Cu (film, at 633 nm) by measurement -> extinction coefficient 3.4
Cr (at 700 nm, 298 K) by measurement -> extinction coefficient 4.37
C (at 4.37 nm, near absorption edge, low-absorption side) by measurement -> extinction coefficient 0.00019
Ta (at 622 nm, bulk) by measurement -> extinction coefficient 2.89